ErCo3B2 (at 15 T, 4.2 K) | experimental | saturation moment per atom 1.41 μB
UPt (Cmcm, CrB type, approximate) | experimental | saturation moment per atom 0.1 μB
NiFe0.5Al1.5O4 (slowly cooled from 1400 C) | experimental | saturation moment per atom 0.0229 μB
Co2HfGa (at 4.2 or 5 K) | experimental | saturation moment per atom 0.135 μB
NiFe2O4 | experimental | saturation moment per atom 0.317 μB
Dy0.8Ho0.2Al2 (4.2 K) | experimental | saturation moment per atom 3.17 μB
NiFeCrO4 (per formula unit, saturation at 0 K) | experimental | saturation moment per atom 0.1 μB
MnSb (extrapolated to 0 K, 0 K) | experimental | saturation moment per atom 1.76 μB
Sm2Fe17N3 (low temperature) | experimental | saturation moment per atom 1.77 μB
MnCr2S3.5Se0.5 (Fd-3m, spinel, extrapolated to zero field, 1.5 K) | experimental | saturation moment per atom 0.457 μB
CoMnO3 (R-3, ilmenite, extrapolated to 0 K and infinite field, 0 K) | experimental | saturation moment per atom 0.144 μB
ZnO (film, defect-induced magnetism, 480 nm thick film, maximum versus thickness; bulk is diamagnetic, 298 K) | experimental | saturation moment per atom 0.0045 μB
Y2Co7B3 (at 8 T, 4.2 K) | experimental | saturation moment per atom 0.25 μB
FeV (Pm-3m, CuZn type, ordered state, 0 K) | experimental | saturation moment per atom 0.49 μB
CuCr2O4 (tetragonally distorted normal spinel) | experimental | saturation moment per atom 0.071 μB
GdMn2 (0 K) | experimental | saturation moment per atom 0.933 μB